Laboratory data

formula, source, density [g/cm³]
"Bi4Si3O12 (eulytite, 298 K)", experimental, 6.6
"NOF (solid, solid, below melting point)", experimental, 1.719
Ca2Cu5SbCl(OH)6(AsO4)4(H2O)6 (richelsdorfite), experimental, 3.2
"Al (polycrystal, 99.0% purity, annealed, 298 K)", experimental, 2.71